Ti (1473 K) | lab-measured | resistivity 175 μΩ cm
Cu (film, thin film, well above bulk value) | lab-measured | resistivity 5.2 μΩ cm
Pb (drawn, 113 K) | lab-measured | resistivity 7.4 μΩ cm
Sc (α, 298 K) | lab-measured | resistivity 55 μΩ cm
Cu0.7Zn0.3 (polycrystal, annealed, nominal composition, 293 K) | lab-measured | resistivity 6.2 μΩ cm
Al3Mg2 (β, high residual resistivity, 33.2 uohm cm at 4 K, along [100], 300 K) | lab-measured | resistivity 36 μΩ cm
Ta (350 K) | lab-measured | resistivity 16 μΩ cm
Cr2N (298 K) | lab-measured | resistivity 84 μΩ cm
Tb (along a, 298 K) | lab-measured | resistivity 124 μΩ cm
Cu (approximate value) | lab-measured | resistivity 1.8 μΩ cm
Pd83Si17 (amorphous, 298 K) | lab-measured | resistivity 60 μΩ cm
Th (973.2 K) | lab-measured | resistivity 54 μΩ cm
Mo (293 K) | lab-measured | resistivity 5.2 μΩ cm
Cu (conductivity, dc, 298 K) | lab-measured | resistivity 1.7 μΩ cm
Ga (solid at the melting point, 302.91 K) | lab-measured | resistivity 15 μΩ cm
CoTa3S6 (layered crystal, 298 K) | lab-measured | resistivity 370 μΩ cm
Ag (conductivity, electrolytic, 371.3 K) | lab-measured | resistivity 2.1 μΩ cm
Ho (at standard temperature, along a) | lab-measured | resistivity 101 μΩ cm
Ga (given as electrical conductivity, 300 K) | lab-measured | resistivity 14 μΩ cm
Ni (electrical conductivity) | lab-measured | resistivity 7.3 μΩ cm
Mo (99.9% pure, wrought, 293 K) | lab-measured | resistivity 5.2 μΩ cm
V (300 K) | lab-measured | resistivity 20 μΩ cm
Ca (293 K) | lab-measured | resistivity 3.4 μΩ cm
W (300 K) | lab-measured | resistivity 5.4 μΩ cm